Table 4. Energy gap of some solids
Material	$E_g$ (eV)
SrGeOSe2	3.16
ZnMn2O4	1.7